Reported measurements

Researchers measured Nb2Se3 (P21/m, Mo2S3 type, X-ray density) and found that its density is 7 g/cm³.
When Ge2Bi2Te5 (cubic, metastable phase, calculated from lattice parameter, 293 K) is measured, the density is 7 g/cm³.
Researchers measured K2Pb(SO4)2 (trigonal, calculated from lattice parameters) and found that its density is 4.4 g/cm³.
When Li2C2 (orthorhombic) is measured, the density is 1.3 g/cm³.